Al0.3Ga0.7As (with GaAs, Al0.3Ga0.7As's edge is higher) was studied experimentally, and its size of the conduction band offset equals 0.22 eV.
InSb ((110) face, amorphous Ge overlayer, with Ge) was studied experimentally, and its size of the conduction band offset equals 0.5 eV.
SiO2 (amorphous, film, thermal oxide, electron tunnelling barrier, with Si, SiO2's edge is higher) was studied experimentally, and its size of the conduction band offset equals 3.1 eV.
As measured, InN (cleaved heterojunction, with GaN) is found to have a size of the conduction band offset of 2 eV.
As measured, Si (approximate; crystalline Si (100) with amorphous nitride film; Si gap taken as 1.1 eV, with Si0.55N0.45, Si0.55N0.45's edge is higher) is found to have a size of the conduction band offset of 0.1 eV.
HfO2 (film, oxidised Hf film, with GaN, HfO2's edge is higher) was studied experimentally, and its size of the conduction band offset equals 2.1 eV.
As measured, HfO2 (film, MBE oxide on nitridated Ge, with Ge, HfO2's edge is higher) is found to have a size of the conduction band offset of 2.2 eV.
As measured, CdS (approximate, actual solar-cell interface, with CdTe, CdTe's edge is higher) is found to have a size of the conduction band offset of 0.03 eV.
As measured, HfO2 (film, ALD film, with Ge, HfO2's edge is higher) is found to have a size of the conduction band offset of 2 eV.
In0.5Ga0.5P (with GaAs, In0.5Ga0.5P's edge is higher) was studied experimentally, and its size of the conduction band offset equals 0.12 eV.
As measured, GaAs (with Ga0.51In0.49P, Ga0.51In0.49P's edge is higher) is found to have a size of the conduction band offset of 0.24 eV.
As measured, Al2O3 (with Si, Al2O3's edge is higher) is found to have a size of the conduction band offset of 2.2 eV.
As measured, AlAs (with Ge, AlAs's edge is higher, 300 K) is found to have a size of the conduction band offset of 0.55 eV.
Lu2O3 (film, ALD film on silicon, with Si) was studied experimentally, and its size of the conduction band offset equals 2.1 eV.
HfO2 (film, ALD with H2O, local epitaxy on Ge, with Ge, HfO2's edge is higher) was studied experimentally, and its size of the conduction band offset equals 2 eV.
LaAlO3 (amorphous, derived from valence band offset with 6.2 eV gap, with Si, LaAlO3's edge is higher) was studied experimentally, and its size of the conduction band offset equals 1.8 eV.